Experimental results

In the laboratory, K3Nd(SO4)3 (powder, β, structure type 2, monoclinic) shows a unit cell of a = 9.309 Å, b = 14.9 Å, c = 9.083 Å.
In the laboratory, Cu3Mo6S8 (rhombohedral Chevrel phase) shows a unit cell of a = 9.72 Å, c = 10.213 Å.
According to lab measurements, SmCu2Ge2 (I4/mmm, CeAl2Ga2 type) has a unit cell of a = 4.088 Å, c = 10.223 Å.
According to lab measurements, K2Ca2(SO4)3 (P213, calcium langbeinite, cubic, high-temperature phase, above 184 C) has a unit cell of a = 10.429 Å.
In the laboratory, Al6Fe (orthorhombic, metastable phase) shows a unit cell of a = 6.49 Å, b = 7.44 Å, c = 8.79 Å.
According to lab measurements, Cu4Sn7S16 (polycrystal, rhombohedral, sealed-tube synthesis, spark plasma sintered at 700 C) has a unit cell of a = 7.367 Å, c = 35.99 Å.
According to lab measurements, Mn3Si2Te6 (hexagonal) has a unit cell of a = 7.02 Å.
In the laboratory, CdI2 (hP3) shows a unit cell of a = 4.26 Å.
In the laboratory, Si (Si-VIII (tetragonal), metastable, after very fast decompression) shows a unit cell of a = 8.627 Å, c = 7.5 Å.
According to lab measurements, SmIr2Ge2 (P4/nmm) has a unit cell of a = 4.203 Å, c = 10.084 Å.
According to lab measurements, Pm (hexagonal) has a unit cell of a = 3.65 Å.
According to lab measurements, NdGaO3 (orthorhombic perovskite) has a unit cell of a = 5.431 Å, b = 5.499 Å, c = 7.71 Å.
According to lab measurements, AgFe3(SO4)2(OH)6 (argentojarosite, synthetic, 96 mol % Ag) has a unit cell of a = 7.348 Å, c = 16.551 Å.
According to lab measurements, FePS (arsenopyrite type, 298 K) has a unit cell of a = 5.63 Å.
According to lab measurements, TbB6 (cubic) has a unit cell of a = 4.102 Å.
According to lab measurements, PdTe1.06 (P63/mmc, NiAs type) has a unit cell of a = 4.138 Å, c = 5.652 Å.
In the laboratory, Th (β, high-temperature phase, stable above 1360 C) shows a unit cell of a = 4.11 Å.
According to lab measurements, Zr (Im-3m, bcc, near the alpha-beta transformation, 1135 K) has a unit cell of a = 3.609 Å.
According to lab measurements, NbN (P63/mmc, δ', NiAs type) has a unit cell of a = 2.968 Å, c = 5.535 Å.
In the laboratory, HoMn2Ge2 (I4/mmm, powder, ThCr2Si2 type) shows a unit cell of a = 3.977 Å, c = 10.845 Å.
In the laboratory, Cu3BiS3 (wittichenite) shows a unit cell of a = 7.723 Å, b = 10.395 Å, c = 6.715 Å.
According to lab measurements, Cr7C3 (orthorhombic) has a unit cell of a = 4.532 Å, b = 7 Å, c = 12.131 Å.
According to lab measurements, Ca10(PO4)6F0.4(OH)1.6 (powder, apatite) has a unit cell of a = 9.425 Å, c = 6.883 Å.
According to lab measurements, KCoF3 (E2_1 (perovskite type), listed as cubic) has a unit cell of a = 4.08 Å.